Measured properties

When MoS2 (hexagonal) is measured, the melting point is 2375 °C.
When KBO2 is measured, the melting point is 940 °C.
Researchers measured P2O5 (rhomb.) and found that its melting point is 420 °C.
When FeBr2(H2O)6 is measured, the melting point is 27 °C.
When B is measured, the melting point is 2092 °C.
When Rb2Se is measured, the melting point is 740 °C.
When NOCl (solid) is measured, the melting point is -64.5 °C.
Researchers measured Al2O3 (plasma-sprayed) and found that its melting point is 2035 °C.
Researchers measured Nb and found that its melting point is 2480 °C.
Researchers measured Na2Ge2Se5 (congruent) and found that its melting point is 576 °C.
When Pt0.912Pd0.088 (liquidus) is measured, the melting point is 1765 °C.
Researchers measured Mg and found that its melting point is 647.5 °C.
When Sr8Ge2Bi8Se24 (orthorhombic) is measured, the melting point is 787 °C.
Researchers measured YbBr2 and found that its melting point is 673 °C.
Researchers measured CaWO4 (tetragonal) and found that its melting point is 1620 °C.
When Cr2B (Fddd, Mg2Cu type) is measured, the melting point is 1870 °C.
Researchers measured Hg3In2Te6 (congruent) and found that its melting point is 711 °C.
When DyBr3 is measured, the melting point is 881 °C.
Researchers measured TiCl2 and found that its melting point is 1030 °C.
When AgReO4 is measured, the melting point is 455 °C.
Researchers measured FeSi and found that its melting point is 1400 °C.
When Pt (face centered cubic) is measured, the melting point is 1772 °C.
When Cr3B2 is measured, the melting point is 1960 °C.
When BiBr3 is measured, the melting point is 218 °C.
Researchers measured Cu2CdGeS4 (incongruent (peritectic)) and found that its melting point is 1020 °C.
When RuO4 (rhombic) is measured, the melting point is 25.5 °C.
Researchers measured Hf5Si4 (incongruent) and found that its melting point is 2320 °C.
When Na2CO3(H2O)10 is measured, the melting point is 34 °C.
When KAlSi3O8 (C2/m, sanidine) is measured, the melting point is 1150 °C.
Researchers measured Eu(NO3)3(H2O)6 (melts in its water of crystallization, sealed tube) and found that its melting point is 85 °C.
Researchers measured KAsO3 and found that its melting point is 660 °C.
Researchers measured Cu2SnS3 and found that its melting point is 845 °C.